Values from experiment

compound, source, cohesive energy [kJ/mol]
"Os (enthalpy of atomization at 298 K, from standard state, 298 K)", experimental, 787